compound	refractive index (experimental)
ThO2 (at 589 nm, thorianite)	2.2
Mg5(CO3)4(OH)2(H2O)4 (P21/c, at 589 nm, hydromagnesite, middle principal value)	1.527
Sc2O3 (at 589 nm, only one index listed)	1.994
NaBeSi3O7(OH) (at 589 nm, epididymite, least principal value)	1.544